Values from experiment

[measured] RhSi (B31): unit cell = a = 6.36 Å, b = 5.53 Å, c = 3.06 Å
[measured] Mg5.53Fe1.47Si8O22(OH)2 (anthophyllite): unit cell = a = 18.56 Å, b = 18.013 Å, c = 5.282 Å